Gap
- CuSm3GeS7: 2.29 eV
- SmTaO4: 3.68 eV